Experimental results

Pr0.3Tb0.7Fe1.6Mn0.3 (polycrystal, cubic Laves, melt-spun ribbon, annealed at 500 C) by measurement -> Curie temperature 328 °C
Y3Fe5O12 (Ia-3d, garnet) by measurement -> Curie temperature 292 °C
Mg0.45Cr0.4Fe0.7O2.1 (nominal composition 45MgO-20Cr2O3-35Fe2O3 mol%) by measurement -> Curie temperature 104 °C
FeCoNiMn0.25Al0.25 (polycrystal, fcc, cold rolled) by measurement -> Curie temperature 810 °C
Fe75Al20Ge5 by measurement -> Curie temperature 527 °C
BaFe10.8Ni0.6Zr0.6O19 (powder, M-type hexaferrite, treated at 1070 C) by measurement -> Curie temperature 310 °C
MnSb by measurement -> Curie temperature 315 °C
Fe2O3 (α, haematite, weak ferromagnetism of canted antiferromagnet) by measurement -> Curie temperature 680 °C
Fe0.736Si0.164Al0.100 (Sendust, 9.5 wt% Si, 5.6 wt% Al, typical value) by measurement -> Curie temperature 500 °C
Gd2Fe14B by measurement -> Curie temperature 377 °C
Fe (α, 99.99% pure) by measurement -> Curie temperature 755 °C
Y1.95Sm0.10Ca0.95Fe4.05Ge0.95O12 (Ia-3d, film, garnet, nominal composition, LPE film) by measurement -> Curie temperature 190 °C
Mg0.9Mn0.1Fe2O4 (spinel) by measurement -> Curie temperature 290 °C
Ni0.799Fe0.170Mo0.031 (γ, 79 wt% Ni, 5 wt% Mo supermalloy) by measurement -> Curie temperature 400 °C
Fe3P (approximate, kink in crystallised multiphase Fe-P-C sample) by measurement -> Curie temperature 430 °C
Co0.7Zn0.3Fe2O4 (composition inferred from Curie temperature) by measurement -> Curie temperature 340 °C
Pd0.905Co0.095 by measurement -> Curie temperature 30 °C
Sm2Fe17C2.2 by measurement -> Curie temperature 395 °C
Co0.96Fe0.04 (approximate composition, typical value) by measurement -> Curie temperature 1040 °C
KV(Cr(CN)6) (crystalline) by measurement -> Curie temperature 103 °C
Li0.5Fe1.5CrO4 (spinel) by measurement -> Curie temperature 315 °C
Ni79.5Mo2.5Fe18 (Mo-Permalloy, nominal composition from wt%) by measurement -> Curie temperature 460 °C
Fe85Ga15 (Im-3m, A2, approximate) by measurement -> Curie temperature 720 °C
Mn0.6Zn0.3Fe2.1O4 (approximate value) by measurement -> Curie temperature 200 °C